Values from experiment

- Cs3AsGeSe5 (monoclinic): density (measured) 4.327 g/cm³
- Si (Fd-3m, diamond cubic, 293 K): density (measured) 2.34 g/cm³
- Rh (printed as specific gravity): density (measured) 12.44 g/cm³
- Cs2TeCl6 (Fm-3m, cubic): density (measured) 3.51 g/cm³